The bandgap in thallium bismuth disulfide amounts to 0.4 eV. Take the bandgap of SrBi2O6 to be approximately 1.93 eV.